- Ti2Co (incongruent): melting point (experimental) 1058 °C